formula, source, melting point [K]
Cl (solid), measured, 172.17
Ca0.5Fe1.5SiO4, measured, 1403
F2O (solid), measured, 49.25
K2S (cubic), measured, 1221